Ni0.8Fe0.2 (fcc, 0 K) by measurement -> saturation magnetisation 1.17 T